{"formula": "Mg3B7O13Cl (at 589 nm, boracite, single value)", "source": "experimental", "refractive index": 1.66}
{"formula": "NaI (at 415 nm, Tl-doped)", "source": "experimental", "refractive index": 1.85}
{"formula": "Fe2O3 (at 589 nm, trigonal)", "source": "experimental", "refractive index": 3.04}
{"formula": "Sr2Nb2O7 (at 589 nm, least principal value)", "source": "experimental", "refractive index": 2.06}
{"formula": "SiO2 (amorphous, at 3e+07 nm, fused quartz)", "source": "experimental", "refractive index": 1.95}
{"formula": "Nd2O3 (at 589 nm, cation coordination 7, mean if anisotropic)", "source": "experimental", "refractive index": 2.1}
{"formula": "BaTiO3 (at 550 nm, tetragonal, along c)", "source": "experimental", "refractive index": 2.399}
{"formula": "UO4(H2O)2 (at 589 nm, greatest principal value)", "source": "experimental", "refractive index": 1.78}
{"formula": "SiC (F-43m, at 500 nm, 3C)", "source": "experimental", "refractive index": 2.7}
{"formula": "Zn3(PO4)2(H2O)4 (at 589 nm, hopeite, greatest principal value)", "source": "experimental", "refractive index": 1.59}
{"formula": "CaTh(PO4)2(H2O) (P6222, at 589 nm, brockite, natural mineral, minor rare earths and carbonate, along c)", "source": "experimental", "refractive index": 1.695}
{"formula": "Al2O3 (ceramic, at 589 nm, mean index, rounded)", "source": "experimental", "refractive index": 1.8}
{"formula": "Hg2Cl2 (red light, in the basal plane)", "source": "experimental", "refractive index": 1.96}
{"formula": "SiO2 (P42/mnm, at 589 nm, stishovite, along c)", "source": "experimental", "refractive index": 1.836}
{"formula": "SiO2 (at 200 nm, quartz, read from a plotted curve, in the basal plane)", "source": "experimental", "refractive index": 1.641}
{"formula": "BaSi2O5 (amorphous, at 589 nm)", "source": "experimental", "refractive index": 1.609}
{"formula": "MgO (Fm-3m, periclase, average, nominally visible light, 298 K)", "source": "experimental", "refractive index": 1.74}
{"formula": "CaMn(BeOH)2Si5O13(H2O)2 (at 589 nm, chiavennite, natural, Italy, greatest principal value)", "source": "experimental", "refractive index": 1.6}
{"formula": "Au (at 632.8 nm)", "source": "experimental", "refractive index": 0.1975}
{"formula": "MnWO4 (at 670.8 nm, least principal value)", "source": "experimental", "refractive index": 2.17}
{"formula": "FePO4(H2O)2 (at 589 nm, strengite, least principal value)", "source": "experimental", "refractive index": 1.707}
{"formula": "MgSiF6(H2O)6 (at 656 nm, along c)", "source": "experimental", "refractive index": 1.3587}
{"formula": "MgCl2(H2O)6 (C2/m, at 589 nm, bischofite, greatest principal value)", "source": "experimental", "refractive index": 1.525}
{"formula": "Ag3SbS3 (at 10600 nm, in the basal plane, 293 K)", "source": "experimental", "refractive index": 2.73}
{"formula": "PbS (Fm-3m, at 589 nm, galena, fresh cleavage face)", "source": "experimental", "refractive index": 4.3}
{"formula": "BaB2O4 (at 590 nm, trigonal, along c)", "source": "experimental", "refractive index": 1.553}
{"formula": "AgBr (wavelength not stated; infrared window material)", "source": "experimental", "refractive index": 2.2}
{"formula": "ZnO (film, at 633 nm, sputtered on oxidised Si, laser annealed)", "source": "experimental", "refractive index": 1.98}
{"formula": "H6K3Al5(PO4)8(H2O)18 (at 589 nm, taranakite)", "source": "experimental", "refractive index": 1.507}
{"formula": "YVO4 (I41/amd, along c)", "source": "experimental", "refractive index": 2.13}
{"formula": "SiO0.54N0.59 (film, at 248 nm)", "source": "experimental", "refractive index": 2.0821}
{"formula": "LiI (lithium-6 isotope, Eu-doped)", "source": "experimental", "refractive index": 1.96}